Values from experiment

According to lab measurements, FeSi2 (β-lebeanite, 298 K) has a standard entropy of 13.3 cal/(mol K).

According to lab measurements, AgBr (298 K) has a standard entropy of 25.6 cal/(mol K).

According to lab measurements, TaC0.99 (298 K) has a standard entropy of 10.1 cal/(mol K).

In the laboratory, B4C (nonstoichiometric phase, 298 K) shows a standard entropy of 6.47 cal/(mol K).

In the laboratory, TaCl4 shows a standard entropy of 46 cal/(mol K).

In the laboratory, SiO2 (α cristobalite, 298 K) shows a standard entropy of 10.2 cal/(mol K).

According to lab measurements, NbC (298 K) has a standard entropy of 8.38 cal/(mol K).

In the laboratory, Mg2Al4Si5O18 (cordierite, 298 K) shows a standard entropy of 97.3 cal/(mol K).

According to lab measurements, RbI (Fm-3m, NaCl type, 298 K) has a standard entropy of 28.2 cal/(mol K).

According to lab measurements, Te (hexagonal) has a standard entropy of 11.88 cal/(mol K).

According to lab measurements, ZrCl4 (298 K) has a standard entropy of 44.5 cal/(mol K).

According to lab measurements, B2O3 (amorphous, glass, 298 K) has a standard entropy of 18.8 cal/(mol K).